Experiments find that NaF has a melting point of 996 °C.
Experiments find that GdTe has a melting point of 1871 °C.
Experiments find that MgCr2O4 (spinel, approximate) has a melting point of 2350 °C.
Experiment gives PtAl2 (incongruent) a melting point of 1406 °C.